Researchers measured InSb (at 206.6 nm, derived from measured dielectric function) and found that its reflectance is 57.2 %.
Researchers measured GaAs (at 826.6 nm, calculated from measured dielectric function) and found that its reflectance is 32.7 %.
When CuSbS2 (Pnma, at 400 nm, chalcostibite, R2, natural mineral) is measured, the reflectance is 41.8 %.
When Pt (polycrystal, at 7000 nm, fcc, polished) is measured, the reflectance is 94.7 %.
When Zn (at 10000 nm, polished, near-normal incidence (5 deg), 298 K) is measured, the reflectance is 95 %.
When Ag2S (P21/c, at 370 nm, acanthite, in air, unpolarised, mean over natural polished samples) is measured, the reflectance is 28.9 %.
Researchers measured Al (film, at 900 nm) and found that its reflectance is 89.1 %.
When Te (green light, polished section) is measured, the reflectance is 63.5 %.
When Au (at 400 nm, 298 K) is measured, the reflectance is 38 %.
Researchers measured Sb (at 700 nm, polished surface, 293 K) and found that its reflectance is 66 %.
When NiS (at 589 nm, millerite, along c) is measured, the reflectance is 59 %.
Researchers measured MnO (at 650 nm, manganosite) and found that its reflectance is 13.7 %.
Researchers measured Rh0.57Pt0.43 (Fm-3m, at 470 nm, natural grain, polished section) and found that its reflectance is 75.2 %.
Researchers measured Rh (film, at 400 nm, freshly evaporated mirror coating) and found that its reflectance is 77.4 %.
When Rh (film, at 10000 nm, freshly evaporated mirror coating) is measured, the reflectance is 97.6 %.
When Ag (at 9980 nm, 298 K) is measured, the reflectance is 99.49 %.
Researchers measured Ag2ZnSnS4 (at 640 nm, pirquitasite, R1, natural Fe-bearing grain) and found that its reflectance is 23.2 %.
When Tl2Sb6As4S16 (Pna21, at 580 nm, pierrotite, R2, higher reflectance of polished section) is measured, the reflectance is 34 %.
Researchers measured Ag (film, at 1000 nm, evaporated film) and found that its reflectance is 98.9 %.
Researchers measured Bi (at 660 nm, native bismuth, minimum reflectance Rp of polished section) and found that its reflectance is 65 %.
Researchers measured Fe3O4 (magnetite, visible light, rounded comparison standard) and found that its reflectance is 20 %.
Researchers measured Rh (film, at 600 nm, freshly evaporated) and found that its reflectance is 79.1 %.
When Ti3O5 (at 589 nm, anosovite, minimum over orientations, anisotropic) is measured, the reflectance is 9.4 %.
When Fe3O4 (Fd-3m, magnetite, visible light) is measured, the reflectance is 21 %.